Experiment gives CuCl a zone-centre TO phonon of 156 cm⁻¹.
Experiments find that LiF (605 K) has a zone-centre TO phonon of 293 cm⁻¹.
Experiment gives KCl a zone-centre TO phonon of 134 cm⁻¹.
Experiments find that CdTe0.94Se0.06 (local mode of Se, not main mode, 293 K) has a zone-centre TO phonon of 172.4 cm⁻¹.
Experiments find that CdS (P63mc, wurtzite, A1) has a zone-centre TO phonon of 233 cm⁻¹.
Experiments find that GaAs (1.8e+17 carriers per cm³, n-type; lower of two optical phonon peaks, 300 K) has a zone-centre TO phonon of 272 cm⁻¹.
Experiment gives KF (300 K) a zone-centre TO phonon of 191 cm⁻¹.
Experiment gives SiC (300 K) a zone-centre TO phonon of 791 cm⁻¹.
Experiment gives InN (P63mc, hexagonal) a zone-centre TO phonon of 476 cm⁻¹.
Experiments find that CdTe0.9Se0.1 (main mode of mixed crystal, 293 K) has a zone-centre TO phonon of 141.3 cm⁻¹.
Experiment gives PbSe (Fm-3m, NaCl type) a zone-centre TO phonon of 39 cm⁻¹.
Experiments find that KBr (low temperature) has a zone-centre TO phonon of 123 cm⁻¹.